| composition | band gap [eV], measured |
|---|---|
| Gd2O3 | 5.6 |
| InSb (electrical (thermal) gap, conductivity versus temperature) | 0.2 |
| CsHgSbSe3 (orthorhombic) | 1.65 |
| GaSb (linear extrapolation to 0 K) | 0.8 |
| GaP (indirect, extrapolated to 0 K, exciton absorption subtracted, optical absorption, 0 K) | 2.33 |
| ZnGeP2 | 2.2 |
| InP (direct) | 1.37 |
| InP (direct, near 0 K, 0 K) | 1.42 |
| CsBr | 7.3 |
| CsI (Tl-activated scintillator, 300 K) | 6.1 |
| BaCuSeF (P4/nmm, bulk, undoped, 298 K) | 3.0 |
| BN (hexagonal, approximate) | 5.9 |
| CdTe (F-43m, zincblende, 2 K) | 1.61 |
| Se (β) | 1.74 |
| GaAs (sphalerite) | 1.4 |
| ZnO | 3.44 |